Experimental results

Measurements on Mo3Re yield a superconducting temperature of 10 K.
Measurements on Re0.6W0.4 (σ-phase) yield a superconducting temperature of 4.9 K.
Measurements on Rb3C60 (Fm-3m, BiF3 type) yield a superconducting temperature of 28 K.
Measurements on TaC (Fm-3m, B1 (NaCl type), about 0% nonmetal vacancies) yield a superconducting temperature of 10.35 K.